Measured properties

- Fe2Al9Si4O22(OH)2 (staurolite, 298 K): density (measured) 3.825 g/cm³
- (H3O)Rb0.75Cs0.25Cu6Ge2S8 (tetragonal, calculated from X-ray cell): density (measured) 3.694 g/cm³
- Ir (293 K): density (measured) 22.65 g/cm³
- K2CuF4 (I4/mmm): density (measured) 3.29 g/cm³